formula	density (lab-measured) [g/cm³]
Cu5.724Pd73.776Si20.5 (amorphous)	10.19
BaBr2(H2O)	4.18
PbSO4 (Pnma, anglesite)	6.2
CsZnErSe3 (orthorhombic, X-ray density from lattice parameters, 153 K)	5.66
C	3.51
Li4(OH)3Br (solid close to peritectic temperature (289 C))	1.85
Ca4Si3O9(OH)2 (foshagite)	2.73
Fe0.942Si0.058 (3 wt% Si, 298 K)	7.65
(CaO)4(Al2O3)(H2O)7	2.28
NH4Cr(SO4)2(H2O)12 (cubic alum)	1.72
CsI (80 K)	4.6525
P2S5 (from specific gravity, 293 K)	2.03